{"formula": "Tl (Im-3m, β, bcc, 535 K)", "source": "lab-measured", "unit cell": "a = 3.87 Å"}